Reported measurements

Task: give the experimental result for BaZnSnS4 (directly measured density).
Answer: density 3.8 g/cm³

Q: What density has been measured for Hf (hex)?
A: 13 g/cm³.

Task: give the experimental result for CuHo3.33Pb1.5S7 (monoclinic, calculated from X-ray cell).
Answer: density 6.3 g/cm³

Task: give the experimental result for LaP.
Answer: density 5.2 g/cm³

Q: What density has been measured for Al6Si2O13 (mullite, approximate average)?
A: 3.2 g/cm³.

Q: What density has been measured for CeO2 (Fm-3m, cerianite (fluorite type), calculated from X-ray cell)?
A: 7.2 g/cm³.

Task: give the experimental result for Ca2SiO4 (β).
Answer: density 3.2 g/cm³

Q: What density has been measured for Ba(Cd0.5Os0.5)O3 (perovskite-type)?
A: 7.7 g/cm³.

Q: What density has been measured for Pb5(GeO4)(VO4)2 (hexagonal, 293 K)?
A: 7.2 g/cm³.

Task: give the experimental result for GeS2 (orthorhombic, 287 K).
Answer: density 2.9 g/cm³

Q: What density has been measured for USi2 (β, hexagonal)?
A: 9.2 g/cm³.

Q: What density has been measured for AuIn2 (Au fcc / In sc)?
A: 10 g/cm³.